Se (trigonal) | experimental | melting point 494.2 K
UN (cubic, congruent, under more than 2 atm nitrogen) | experimental | melting point 3123 K
FeO (wustite, nominal composition) | experimental | melting point 1652 K
CBr4 (β) | experimental | melting point 363 K
GaAs | experimental | melting point 1520 K
Dy (bcc) | experimental | melting point 1680 K
MoCl5 (monoclinic) | experimental | melting point 467.15 K
Fe3O4 (spinel) | experimental | melting point 1870 K
LaCoO3 | experimental | melting point 2010 K
In2Se3 (α, hexagonal) | experimental | melting point 1173 K
S7NH (orthorhombic) | experimental | melting point 386.7 K
Ar (solid) | experimental | melting point 83.6 K